Experimental results

As measured, Nb (273 K) is found to have a resistivity of 15.22 μΩ cm.

As measured, Al70Ni15Co15 (decagonal quasicrystal, along periodic axis, along c, 298 K) is found to have a resistivity of 27 μΩ cm.

As measured, Re (P63/mmc, A3, 273 K) is found to have a resistivity of 19.8 μΩ cm.

Au0.982Pd0.018 (99 wt% Au, 273 K) was studied experimentally, and its resistivity equals 2.69 μΩ cm.

Pb2Ru2O6.5 (pyrochlore, electrical conductivity, 300 K) was studied experimentally, and its resistivity equals 215 μΩ cm.

Cu0.9025Zn0.0975 (0% cold work) was studied experimentally, and its resistivity equals 3.8 μΩ cm.

Zn (ideal, residual resistivity subtracted, 295 K) was studied experimentally, and its resistivity equals 5.92 μΩ cm.

HfC (Fm-3m, NaCl type, sample may be porous (about 80% dense), 300 K) was studied experimentally, and its resistivity equals 60 μΩ cm.

As measured, Au (Fm-3m, fcc) is found to have a resistivity of 2.25 μΩ cm.

As measured, ScSi (293 K) is found to have a resistivity of 30 μΩ cm.

As measured, K (polycrystal, 150 K) is found to have a resistivity of 2.99 μΩ cm.

Sn (273 K) was studied experimentally, and its resistivity equals 10.4 μΩ cm.